[measured] YBa2Cu3O7 (orthorhombic, shortest Ba-O, average of several refinements, for Ba-O): bond length = 2.747 Å
[measured] Li3N (P6/mmm, Li(2)-N, three-coordinate Li, in plane, for Li-N): bond length = 2.116 Å
[measured] Fe3N (P6322, ε, for Fe-N): bond length = 1.9 Å
[measured] ZnSe (F-43m, zinc blende, for Zn-Se): bond length = 2.455 Å